Experimental results

CeSi2 (tetragonal) | experimental | resistivity 408 μΩ cm
Al82Mn18 (icosahedral, rapidly quenched, 298 K) | experimental | resistivity 270 μΩ cm
Hf (hcp, 293 K) | experimental | resistivity 30 μΩ cm
MoSi2 (film, silicide layer for device contacts) | experimental | resistivity 100 μΩ cm
Pd (polycrystal, 273.2 K) | experimental | resistivity 10 μΩ cm
HfSi2 (film, 293 K) | experimental | resistivity 70 μΩ cm
Ag0.397Pd0.603 (40 wt% Ag, 400 K) | experimental | resistivity 42.3 μΩ cm
La (273 K) | experimental | resistivity 57.6 μΩ cm
Re (not corrected for thermal expansion, 293 K) | experimental | resistivity 18.2 μΩ cm
Ce (600 K) | experimental | resistivity 98 μΩ cm
Au0.6Pt0.4 (293 K) | experimental | resistivity 42 μΩ cm
Ga (273 K) | experimental | resistivity 14 μΩ cm